{"formula": "CaWO4 (at 589.3 nm, along c)", "source": "experimental", "refractive index": 1.9}
{"formula": "SrF2 (at 750 nm)", "source": "experimental", "refractive index": 1.4}
{"formula": "NaPO3 (amorphous, at 589 nm, Graham's salt glass)", "source": "experimental", "refractive index": 1.5}
{"formula": "Cr (at 216 nm, 298 K)", "source": "experimental", "refractive index": 0.97}
{"formula": "Ca4Al2O6Br2(H2O)10 (at 589 nm, hexagonal, in the basal plane)", "source": "experimental", "refractive index": 1.6}
{"formula": "Te (at 10600 nm, in the basal plane, 293 K)", "source": "experimental", "refractive index": 4.8}
{"formula": "Al (film, at 200 nm, evaporated)", "source": "experimental", "refractive index": 0.11}
{"formula": "CaAl2Si6O16(H2O)4 (Pc, at 589 nm, yugawaralite, greatest principal value)", "source": "experimental", "refractive index": 1.5}
{"formula": "CdTe (at 1060 nm, 298 K)", "source": "experimental", "refractive index": 2.8}
{"formula": "Gd3Ga5O12 (Ia-3d, at 1060 nm, garnet)", "source": "experimental", "refractive index": 1.9}
{"formula": "KAlSi3O8 (at 589 nm, microcline, mean refractive index)", "source": "experimental", "refractive index": 1.5}
{"formula": "Al2SiO5 (at 589 nm, andalusite, natural gem, least principal value)", "source": "experimental", "refractive index": 1.6}
{"formula": "NaAlSi3O8 (at 589 nm, low albite, greatest principal value)", "source": "experimental", "refractive index": 1.5}
{"formula": "CaBa(CO3)2 (at 589 nm, barytocalcite, natural, minor Sr, least principal value)", "source": "experimental", "refractive index": 1.5}
{"formula": "Ca5Si6O17(H2O)5 (C2221, at 589 nm, tobermorite, greatest principal value)", "source": "experimental", "refractive index": 1.6}
{"formula": "Si3N4 (amorphous, film, antireflection coating)", "source": "experimental", "refractive index": 2}
{"formula": "KNbO3 (orthorhombic perovskite (mm2), along c)", "source": "experimental", "refractive index": 2.2}
{"formula": "TiO2 (film, at 640 nm, 280 nm thick, substrate at room temperature)", "source": "experimental", "refractive index": 2.2}
{"formula": "CaNi(CN)4(H2O)5 (at 589 nm, least principal value)", "source": "experimental", "refractive index": 1.5}
{"formula": "CaMgSi2O6 (at 589 nm, diopside, mean value)", "source": "experimental", "refractive index": 1.7}
{"formula": "ZnO (average index)", "source": "experimental", "refractive index": 2.1}
{"formula": "C (at 600 nm, diamond, type IIa)", "source": "experimental", "refractive index": 2.4}
{"formula": "As39Se61 (amorphous, at 1550 nm)", "source": "experimental", "refractive index": 2.8}
{"formula": "Ca3Al2(SiO4)3 (Ia-3d, at 589 nm, grossular garnet (tsavolite), natural gemstone)", "source": "experimental", "refractive index": 1.7}
{"formula": "Fe2(SO4)3 (at 589 nm, single value for anisotropic crystal)", "source": "experimental", "refractive index": 1.8}
{"formula": "Ge (infrared, transparent region, rounded value)", "source": "experimental", "refractive index": 4}
{"formula": "ZnO (least principal value)", "source": "experimental", "refractive index": 2}
{"formula": "Ca(UO2)2(AsO4)2(H2O)8 (at 589 nm, uranospinite, rhombic variety, greatest principal value)", "source": "experimental", "refractive index": 1.6}
{"formula": "LiNbO3 (wavelength not stated with value; device operates near 1.5 um, in the basal plane)", "source": "experimental", "refractive index": 2.2}
{"formula": "SiO2 (at 110254 nm, quartz, in the basal plane)", "source": "experimental", "refractive index": 2.1}
{"formula": "SiO2 (amorphous, at 2000 nm, fused silica)", "source": "experimental", "refractive index": 1.4}
{"formula": "SrSO4 (Pnma, at 589 nm, celestine, middle principal value, 293 K)", "source": "experimental", "refractive index": 1.6}